| Compound | Eg (eV) |
|---|---|
| gallium monosulfide | 2.5 |
| Sm4GaSbS9 | 2.23 |
| Y4GaSbS9 | 2.06 |
| Ga2Sn2S5 | 2.14 |